Laboratory data

compound	static permittivity (measured)
BaTiO3 (ceramic, at 1 kHz, 298 K)	1200
SiO2 (amorphous, film, LPCVD TEOS oxide, 120 nm thick)	3.9
NaCl (at 1 MHz, 358 K)	5.98
PbZr0.25Ti0.75O3 (film, sputtered, at 1 kHz, approximate, 298 K)	300
Ge (Fd-3m, diamond)	15.36
Pr1.15Al0.85O3 (film, ALD film, annealed)	18
SnO2 (P42/mnm, rutile, in the basal plane)	13.5
NiTa2O6 (ceramic, at microwave frequencies)	25
SrTiO3 (polycrystal, at 1 MHz, 298 K)	174
Bi0.47Na0.47Ba0.06TiO3 (ceramic, doped with 0.5% La and 0.2% Ta)	671
SiO2 (amorphous, fused silica, at 10 GHz, approximate typical value)	3.6
BaTiO3 (ceramic, density 5.55 g/cm3)	1200
LiNbO3 (film, polycrystalline film, RF magnetron sputtered on Si)	28
CeO2 (ceramic)	22
GaAs (low frequency)	13.2
TiO2 (I41/amd, anatase, at 1 MHz, 298 K)	31